WSi2 (I4/mmm, C11b) by measurement -> Vickers or Knoop hardness 10.69 GPa
Nb2C (P63/mmc, Fe2N type) by measurement -> Vickers or Knoop hardness 20.82 GPa
ThC2 (α) by measurement -> Vickers or Knoop hardness 5.88 GPa
TiN (Fm-3m, rock salt) by measurement -> Vickers or Knoop hardness 18.63 GPa
BN (P63/mmc, hexagonal) by measurement -> Vickers or Knoop hardness 2.26 GPa